- Pb0.78Sn0.22Te (3e+14 carriers per cm³, n-type, 0.9 at.% In, Hall, 77 K): electron mobility (measured) 1 m²/(V s)
- GaAs (intrinsic, 300 K): electron mobility (measured) 0.9 m²/(V s)
- Bi (single-ellipsoid tensor component, tilt ignored, from galvanomagnetic data, along c, 80 K): electron mobility (measured) 33.3 m²/(V s)
- Pb0.945Ge0.04Cr0.015Te (8.1e+18 carriers per cm³, n-type, Cr-doped, Hall, 4.2 K): electron mobility (measured) 1.3 m²/(V s)
- InSb (highest experimental value, Hall, 300 K): electron mobility (measured) 8.2 m²/(V s)
- HgTe0.2Se0.8 (F-43m, polycrystal, 8.7e+17 carriers per cm³, zincblende, Hall, 373 K): electron mobility (measured) 0.99 m²/(V s)
- InSb (highest room-temperature value, approximate, 298 K): electron mobility (measured) 7.7 m²/(V s)
- InSb (polycrystal, 2.6e+17 carriers per cm³, n-type, undoped, stoichiometric melt, 300 K): electron mobility (measured) 4.79 m²/(V s)
- Ge (approximate, 298 K): electron mobility (measured) 0.4 m²/(V s)
- InAs (film, 6.1e+15 carriers per cm³, 6.2 um MBE film on GaAs, 298 K): electron mobility (measured) 1.8 m²/(V s)
- Si (intrinsic, 300 K): electron mobility (measured) 0.13 m²/(V s)
- Sn (gray): electron mobility (measured) 0.14 m²/(V s)
- Ge (77 K): electron mobility (measured) 3.6 m²/(V s)
- HgSe (F-43m, sphalerite, approximate, sample dependent, 77 K): electron mobility (measured) 6 m²/(V s)
- GaN (298 K): electron mobility (measured) 0.15 m²/(V s)
- Na (Hall): electron mobility (measured) 0.0053 m²/(V s)